Sr2YSbO6 (tetragonal) by measurement -> unit cell a = 8.23 Å, c = 8.22 Å
BeAl2O4 (Cr-doped (alexandrite)) by measurement -> unit cell a = 9.4 Å, b = 5.48 Å, c = 4.43 Å
Ba2FeMoO6 (Fm-3m, 298 K) by measurement -> unit cell a = 8.07 Å
Cs4Sn5S12 (orthorhombic) by measurement -> unit cell a = 14.23 Å, b = 13.16 Å, c = 16.37 Å
ZrO2 (tetragonal, primitive tetragonal cell) by measurement -> unit cell a = 3.64 Å, c = 5.27 Å
Cd(CN)2 (anti-Cu2O type) by measurement -> unit cell a = 6.32 Å
Rb2ReCl6 (Fm-3m, K2PtCl6 type) by measurement -> unit cell a = 9.97 Å
Rb2Mo6Cl14 by measurement -> unit cell a = 18.9 Å, b = 14.8 Å, c = 9.2 Å
CeAs (Fm-3m, NaCl type (B1)) by measurement -> unit cell a = 6.06 Å
W12O34 by measurement -> unit cell a = 17 Å, b = 3.8 Å, c = 19.4 Å
NaClO4 (orthorhombic, Amam setting) by measurement -> unit cell a = 7.05 Å, b = 7.09 Å, c = 6.52 Å
MnV0.02CoGe0.99 (P63/mmc, polycrystal, Ni2In type, 298 K) by measurement -> unit cell a = 4.08 Å, c = 5.31 Å